Values from experiment

[experimental] PbO (at 671 nm, litharge, along c): refractive index = 2.5
[experimental] (NH4)2Mn(SO4)2(H2O)6 (at 589.3 nm, least principal value, 298 K): refractive index = 1.5